According to lab measurements, W (Im-3m, bcc, for W) has an activation energy of diffusion of 6.1577 eV.
According to lab measurements, AlSb (F-43m, zincblende, for Cu, 420 to 770 K) has an activation energy of diffusion of 0.36 eV.
In the laboratory, NbH0.33 (polycrystal, α+α' two-phase below Tc, for H) shows an activation energy of diffusion of 0.12 eV.
According to lab measurements, Si (self-diffusion, for Si) has an activation energy of diffusion of 4.7701 eV.
According to lab measurements, SiO2 (amorphous, film, B oxide vapour source in N2, B about 1e20 cm-3, for B) has an activation energy of diffusion of 2.4 eV.
In the laboratory, Si (intrinsic diffusion conditions, for Al) shows an activation energy of diffusion of 3.47 eV.
According to lab measurements, MgO (for O, 1023 to 1273 K) has an activation energy of diffusion of 1.31 eV.
According to lab measurements, BaTiO3 (polycrystal, chemical diffusion, undoped, oxygen pressure 0.1-1 atm, for O, 1023 to 1273 K) has an activation energy of diffusion of 2.09 eV.
According to lab measurements, NaCl (simultaneous with Co, bent profiles, for Sr, 873 to 1023 K) has an activation energy of diffusion of 1.36 eV.
In the laboratory, Si (migration energy of interstitial metal, for Co) shows an activation energy of diffusion of 0.37 eV.
In the laboratory, SiO2 (quartz, for Na, along c, 573 to 773 K) shows an activation energy of diffusion of 1.0407 eV.
According to lab measurements, Zn (for Zn, along c, 513 to 683 K) has an activation energy of diffusion of 0.94534 eV.